Measured properties

Q: What magnetic order has been measured for Na2IrO3?
A: antiferromagnetic.

Task: give the experimental result for Ni75.6Al24.4 (Pm-3m, Cu3Au type).
Answer: magnetic order ferromagnetic